Measured properties

| formula | ordered moment [μB], lab-measured |
|---|---|
| Mn (I-43m, α-Mn, second of four inequivalent moments, for Mn) | 1.78 |
| Ho (P63/mmc, hcp, conical spiral, component parallel to c, for Ho, along c) | 1.7 |
| Cr2Te3 (P-31c, powder, Cr(3) site, for Cr, along c, 4.2 K) | 2.61 |
| NiCl2 (R-3m, CdCl2 type, for Ni) | 2.11 |
| MnCrF5 (for Cr, along [001]) | 2.5 |
| MnSeO4 (Cmcm, α, NiSO4 type, for Mn, 5 K) | 4.76 |
| FeNi3 (Pm-3m, Cu3Au type (L1_2), for Ni, 298 K) | 0.62 |
| Ni3Ga (Fe impurity in Ni3Ga doped with 0.9 at.% Fe, for Fe, 8 K) | 2.9 |